Laboratory data

- KOCN (I4/mcm, at 589 nm, tetragonal, F5_2 type, in the basal plane): refractive index (experimental) 1.532
- InSb (at 633 nm): refractive index (experimental) 4.31
- Mg3(BO3)2 (at 589 nm, kotoite, artificial crystal, greatest principal value): refractive index (experimental) 1.6725
- LiNb0.03Ta0.97O3 (at 632.8 nm, in the basal plane, 293 K): refractive index (experimental) 2.18
- Al(OH)3 (at 589 nm, nordstrandite, middle principal value): refractive index (experimental) 1.58
- Al(OH)Si2O5(H2O)2 (at 589 nm, least principal value): refractive index (experimental) 1.559
- Ce(NO3)4(H2O)5 (at 589 nm, least principal value): refractive index (experimental) 1.586
- Ti3O5 (at 589 nm, anosovite, greatest principal value): refractive index (experimental) 2.32
- BaSnO3 (Pm-3m, at 355 nm, cubic perovskite): refractive index (experimental) 2.35
- CsI (Tl-doped scintillator, emission peak 540 nm): refractive index (experimental) 1.8
- NH4H2PO4 (at 656 nm, in the basal plane): refractive index (experimental) 1.521
- SiO2 (amorphous, film, at 546 nm, electron-gun evaporated, densified in N2 at 980 C): refractive index (experimental) 1.465
- PbAs2O6 (mean index, visible light): refractive index (experimental) 2.2
- CaSO4 (anhydrite, listed as ordinary, least principal value): refractive index (experimental) 1.577
- TiO2 (Pbca, at 607 nm, brookite, greatest principal value, 298 K): refractive index (experimental) 2.6882
- WO3 (at 500 nm, probably evaporated film): refractive index (experimental) 2